Reported measurements

| compound | static permittivity, measured |
|---|---|
| SrSO4 (celestite, along b) | 18.5 |